Reported measurements

In the laboratory, TiS2 (P-3m1) shows a unit cell of a = 3.404 Å.

In the laboratory, YBa2NbO6 (Fm-3m) shows a unit cell of a = 8.436 Å.

In the laboratory, (NH4)2Ni(H2O)6(SO4)2 (nickel-boussingaultite) shows a unit cell of a = 6.244 Å, b = 12.469 Å, c = 9.195 Å.

In the laboratory, PrH2 (Fm-3m, fluorite, 298 K) shows a unit cell of a = 5.516 Å.